By experiment, one obtains for Fe3(PO4)2(OH)2(H2O)6 (ferrostrunzite, Fe2+, component S5, for Fe, 5 K) a hyperfine field of 216 kOe.
By experiment, one obtains for Fe3B (Pnma, orthorhombic, Fe3C type, Fe II (4c) site, converted from NMR frequency, at 4.2 or 77 K, for Fe) a hyperfine field of 291 kOe.
By experiment, one obtains for Yb6Fe23 (Fm-3m, Th6Mn23 type, d site, for Fe, 16 K) a hyperfine field of 270 kOe.
By experiment, one obtains for Fe0.918C0.082 (martensite, Fe with third-neighbour C, virgin martensite, for Fe, 80 K) a hyperfine field of 364 kOe.
By experiment, one obtains for RbMnF3 (perovskite, at dilute 111mCd impurity nucleus, for Cd) a hyperfine field of 114 kOe.
By experiment, one obtains for Fe0.96Co0.04 (film, Fe with one Co in first two shells, electrodeposited, for Fe) a hyperfine field of 345 kOe.
By experiment, one obtains for Fe3O4 (Fe3+ A + B sites, natural sample, for Fe, 77 K) a hyperfine field of 514 kOe.
Measurements on Fe0.958C0.042 (martensite, Fe without nn or nnn C, for Fe, 298 K) yield a hyperfine field of 334 kOe.
By experiment, one obtains for HgCr2Se4 (Fd-3m, polycrystal, spinel, isotropic part, for Se, 4.2 K) a hyperfine field of 92 kOe.
Measurements on Fe3O4 (magnetite, site with 0.27 mm/s isomer shift, for Fe, 298 K) yield a hyperfine field of 491 kOe.
By experiment, one obtains for Y(Mn0.4Fe0.6)12 (I4/mmm, 8j site, for Fe, 78 K) a hyperfine field of 49 kOe.
By experiment, one obtains for FeCl2(H2O)4 (z component, for Fe) a hyperfine field of 266 kOe.
Measurements on FeCr2O4 (for Fe, 0 K) yield a hyperfine field of 150 kOe.
Measurements on Fe0.99Sn0.01 (for Sn) yield a hyperfine field of 81 kOe.
Measurements on Fe82B18 (amorphous, mean of distribution, for Fe, 298 K) yield a hyperfine field of 249 kOe.
By experiment, one obtains for Fe0.02Co0.98TiO3 (ilmenite, for Fe, 4.2 K) a hyperfine field of 106 kOe.